According to lab measurements, GaAs ((100) face, GaAs c(8x2) starting surface, with Ge) has a size of the valence band offset of 0.46 eV.

In the laboratory, ZnSe (Zn-rich interface, averaged over exciton size, with BeTe) shows a size of the valence band offset of 0.9 eV.

According to lab measurements, GaAs ((110) face, GaAs grown on AlAs, approximate, with AlAs) has a size of the valence band offset of 0.4 eV.

According to lab measurements, GaN (film, GaN/AlN growth order, on SiC or Al2O3, with AlN, GaN's edge is higher) has a size of the valence band offset of 0.6 eV.

In the laboratory, ZnSe ((110) face, annealed crystalline ZnSe on GaAs(110), with GaAs, GaAs's edge is higher) shows a size of the valence band offset of 1.1 eV.

According to lab measurements, Al0.2Ga0.8As (with Al0.5Ga0.5As, 298 K) has a size of the valence band offset of 0.117 eV.

In the laboratory, Si3N4 (amorphous, film, (001) face, face is that of the Si substrate, with Si) shows a size of the valence band offset of 1.78 eV.

In the laboratory, Ge ((100) face, pseudomorphic, strained Si on Ge substrate; derived using calculated deformation potentials, with Si, Ge's edge is higher) shows a size of the valence band offset of 0.17 eV.